Laboratory data

Researchers measured Nb and found that its mean surface energy is 2.3 J/m². Researchers measured Ti (solid at melting point) and found that its mean surface energy is 1.7 J/m². When MgO (powder, surface enthalpy, approximate, from excess heat of solution and BET areas of fine powder; may include defect energy, 308 K) is measured, the mean surface energy is 1.5 J/m². When CaCO3 (R-3c, calcite) is measured, the mean surface energy is 0.23 J/m². Researchers measured Pt (1520 K) and found that its mean surface energy is 2.3 J/m². When MgO(Al2O3)1.21 (spinel, surface enthalpy, doped with 0.20 at.% Li) is measured, the mean surface energy is 1.1 J/m². When Pb (in vacuum or argon, 582 K) is measured, the mean surface energy is 0.56 J/m². Researchers measured Ag (1123 K) and found that its mean surface energy is 1.2 J/m².